{"formula": "Nd0.6Sr0.4CoO3 (Pnma, ceramic, orthorhombic GdFeO3-type perovskite, total conductivity in air, metallic composition, oxygen content 3-delta, 1073 K)", "source": "experimental", "resistivity [μΩ cm]": 666}
{"formula": "Fe (Im-3m, polycrystal, bcc, high-purity vacuum-melted iron, 366 K)", "source": "experimental", "resistivity [μΩ cm]": 14}
{"formula": "Pd0.603Ag0.397", "source": "experimental", "resistivity [μΩ cm]": 43}
{"formula": "Co (α, heading says room temperature, text says near 0 C)", "source": "experimental", "resistivity [μΩ cm]": 6.2}
{"formula": "Au0.982Pd0.018 (99 wt% Au, 300 K)", "source": "experimental", "resistivity [μΩ cm]": 2.9}
{"formula": "TaN (conductivity, 298 K)", "source": "experimental", "resistivity [μΩ cm]": 135}
{"formula": "Cu0.228Pd0.772 (15 wt% Cu, 273 K)", "source": "experimental", "resistivity [μΩ cm]": 37}
{"formula": "Cu (cold-worked)", "source": "experimental", "resistivity [μΩ cm]": 1.8}
{"formula": "CoSi2 (film, evaporated Co on crystalline Si, annealed 900 C in vacuum, 298 K)", "source": "experimental", "resistivity [μΩ cm]": 15}
{"formula": "Ni (ideally pure, 200 K)", "source": "experimental", "resistivity [μΩ cm]": 3.7}
{"formula": "Al (hard-drawn, 293 K)", "source": "experimental", "resistivity [μΩ cm]": 2.8}
{"formula": "NbN (Fm-3m, NaCl type)", "source": "experimental", "resistivity [μΩ cm]": 54}
{"formula": "Au0.8Pt0.2 (293 K)", "source": "experimental", "resistivity [μΩ cm]": 25}
{"formula": "Cu (Fm-3m, fcc, 293 K)", "source": "experimental", "resistivity [μΩ cm]": 1.7}
{"formula": "Co (near room temperature, 298 K)", "source": "experimental", "resistivity [μΩ cm]": 6.2}
{"formula": "Al (293 K)", "source": "experimental", "resistivity [μΩ cm]": 2.7}
{"formula": "NbB (orthorhombic, electron-beam melted)", "source": "experimental", "resistivity [μΩ cm]": 9.7}
{"formula": "Ag (293 K)", "source": "experimental", "resistivity [μΩ cm]": 1.6}
{"formula": "Ag0.597Pd0.403 (polycrystal, 350 K)", "source": "experimental", "resistivity [μΩ cm]": 22}
{"formula": "Cu (DC conductivity, 298 K)", "source": "experimental", "resistivity [μΩ cm]": 1.7}
{"formula": "Sc (α, along a, 298 K)", "source": "experimental", "resistivity [μΩ cm]": 71}
{"formula": "Pu0.973Ga0.027 (δ, 473 K)", "source": "experimental", "resistivity [μΩ cm]": 107}
{"formula": "Ir (273 K)", "source": "experimental", "resistivity [μΩ cm]": 4.7}
{"formula": "Mo0.946Re0.054 (293 K)", "source": "experimental", "resistivity [μΩ cm]": 8.7}